According to lab measurements, PbTiO3 (2p3/2, for Ti) has a core-level binding energy of 458 eV.

In the laboratory, La2CuO4 (polycrystal, 1s, relative to Fermi level, approximate, for O) shows a core-level binding energy of 528 eV.

According to lab measurements, Ca3Cr2(SiO4)3 (uvarovite, 2p3/2, for Cr) has a core-level binding energy of 578.3 eV.

According to lab measurements, S (S 2p3/2, sulfur in microporous carbon cathode, for S) has a core-level binding energy of 164 eV.